Experimental results

[measured] BSr2Ca2Cu3O9 (B-1223, highest reported, optimized doping, nominal oxygen content): superconducting temperature = 75 K
[measured] ThPd2B2C: superconducting temperature = 14 K
[measured] Mo0.56C0.44: superconducting temperature = 13 K
[measured] Nb3Ga (cubic, synthesised at 5 GPa, 750 C): superconducting temperature = 16.6 K
[measured] La1.8Sr0.2CuO4 (midpoint from entropy-conserving fit of broad anomaly): superconducting temperature = 40 K
[measured] TlBa2Ca3Cu4O11 (Tl-1234, highest reported, nominal oxygen content): superconducting temperature = 127 K
[measured] Ba2Ti2Fe2As4O: superconducting temperature = 21 K
[measured] In0.73Tl0.27 (fct): superconducting temperature = 3.36 K
[measured] In (tetragonal): superconducting temperature = 3.4145 K
[measured] AuIn2 (zero field, SRD1000 reference sample): superconducting temperature = 0.208 K
[measured] Ti (P63/mmc, alpha (hcp), 99.99% purity, vacuum annealed): superconducting temperature = 0.387 K
[measured] Na2Cr3As3: superconducting temperature = 8.6 K